Values from experiment

Gd2Fe17 (4.2 K) was studied experimentally, and its saturation moment per atom equals 1.21 μB. Sr1.8Na0.17FeMoO6 (I4/m, polycrystal, double perovskite, tetragonal I4/m, 83.90% Fe/Mo order, Na content by ICP, 5 K) was studied experimentally, and its saturation moment per atom equals 0.305 μB. As measured, Fe4N (approximate) is found to have a saturation moment per atom of 1.8 μB. As measured, Co (hcp) is found to have a saturation moment per atom of 1.708 μB. Ni0.9654Rh0.0346 (from spontaneous magnetization) was studied experimentally, and its saturation moment per atom equals 0.636 μB. As measured, Y3Fe5O12 (Ia-3d, garnet, saturation moment at 0 K, 0 K) is found to have a saturation moment per atom of 0.236 μB. YFe10Cr2 (I4/mmm, ThMn12 type, 4.2 K) was studied experimentally, and its saturation moment per atom equals 1.282 μB. GdMn2Si2 (I4/mmm, powder, ThCr2Si2 type, at 20 kOe, 4.2 K) was studied experimentally, and its saturation moment per atom equals 0.874 μB. Fe0.606Mn0.139Al0.255 (disordered, disordered alloy) was studied experimentally, and its saturation moment per atom equals 0.89 μB. DyFe0.4Mn1.6 (Fd-3m, powder, C15 (MgCu2 type), 4.2 K) was studied experimentally, and its saturation moment per atom equals 2.59 μB. Fe2O3 (maghemite (γ), 0 K) was studied experimentally, and its saturation moment per atom equals 0.486 μB. As measured, Ni (near 0 K) is found to have a saturation moment per atom of 0.616 μB.